Researchers measured TaB2 (along c, 1100 to 1800 K) and found that its linear thermal expansion coefficient is 11 10⁻⁶/K.
When CeO2 (Fm-3m, fluorite, 1033 to 1322 K) is measured, the linear thermal expansion coefficient is 14 10⁻⁶/K.
Researchers measured Pd (4 K) and found that its linear thermal expansion coefficient is 0.018 10⁻⁶/K.
Researchers measured LaBa0.5Sr0.25Ca0.25Co2O5 (ceramic, A-site ordered double perovskite, tetragonal, oxygen content 5+delta, includes expansion from oxygen loss, 623 to 1123 K) and found that its linear thermal expansion coefficient is 24 10⁻⁶/K.
When CeO2 (298 K) is measured, the linear thermal expansion coefficient is 11 10⁻⁶/K.
Researchers measured LiNbO3 (R3c, congruent composition, Li/Nb = 0.944, along a, 300 K) and found that its linear thermal expansion coefficient is 14 10⁻⁶/K.
Researchers measured CoSb (100 K) and found that its linear thermal expansion coefficient is 8.3 10⁻⁶/K.
Researchers measured Ti (polycrystal, 99.9% iodide titanium, 298 to 573 K) and found that its linear thermal expansion coefficient is 8.2 10⁻⁶/K.
When WC (simple hexagonal, along c, 273 to 1073 K) is measured, the linear thermal expansion coefficient is 4.2 10⁻⁶/K.
When SiO2 (low quartz (α), 273 to 373 K) is measured, the linear thermal expansion coefficient is 12 10⁻⁶/K.
When MoSi2 (298 to 1273 K) is measured, the linear thermal expansion coefficient is 8.5 10⁻⁶/K.
Researchers measured TiB2 (ceramic, typical value) and found that its linear thermal expansion coefficient is 5.5 10⁻⁶/K.
Researchers measured Cu (293 to 1023 K) and found that its linear thermal expansion coefficient is 19 10⁻⁶/K.
When VO2 (P42/mnm, rutile, high-temperature, average over directions, 360 to 573 K) is measured, the linear thermal expansion coefficient is 10 10⁻⁶/K.
Researchers measured Fe (800 K) and found that its linear thermal expansion coefficient is 17 10⁻⁶/K.
Researchers measured AgCl0.25Br0.75 (cubic) and found that its linear thermal expansion coefficient is 32 10⁻⁶/K.
Researchers measured Pu (Fm-3m, delta, fcc, high-temperature phase, not at room temperature) and found that its linear thermal expansion coefficient is -8.6 10⁻⁶/K.
Researchers measured S (biaxial crystal, second principal axis) and found that its linear thermal expansion coefficient is 86 10⁻⁶/K.
Researchers measured La0.6Sr0.3Co0.2Fe0.8O3 (A-site deficient, oxygen nonstoichiometric, 973 K) and found that its linear thermal expansion coefficient is 14 10⁻⁶/K.
When Mn0.94Fe0.06NiGe (average, 175 to 231 K) is measured, the linear thermal expansion coefficient is 0.6 10⁻⁶/K.
When FeSi (293 to 1343 K) is measured, the linear thermal expansion coefficient is 13 10⁻⁶/K.
When MgO (crucible material) is measured, the linear thermal expansion coefficient is 13 10⁻⁶/K.
Researchers measured Si3N4 (ceramic, approximate mean over range, 298 to 1523 K) and found that its linear thermal expansion coefficient is 3.6 10⁻⁶/K.
When Fe2B (body-centered tetragonal, 473 to 873 K) is measured, the linear thermal expansion coefficient is 7.7 10⁻⁶/K.
When Hf2InC (average over a and c axes) is measured, the linear thermal expansion coefficient is 7.3 10⁻⁶/K.
When Fe2O3 (hematite, 296 K) is measured, the linear thermal expansion coefficient is 9 10⁻⁶/K.
Researchers measured MgO (mean coefficient) and found that its linear thermal expansion coefficient is 14 10⁻⁶/K.
Researchers measured NbBe12 (tetragonal, 293 to 1700 K) and found that its linear thermal expansion coefficient is 17 10⁻⁶/K.
When Re (polycrystal, 1600 K) is measured, the linear thermal expansion coefficient is 7.7 10⁻⁶/K.
When TlAlSiO4 (powder, ABW, Pc21n axis setting, along b, 298 to 1273 K) is measured, the linear thermal expansion coefficient is 0.9 10⁻⁶/K.
Researchers measured LiF (cubic, 298 K) and found that its linear thermal expansion coefficient is 33 10⁻⁶/K.
When Al2SiO5 (sillimanite, along b) is measured, the linear thermal expansion coefficient is 7.6 10⁻⁶/K.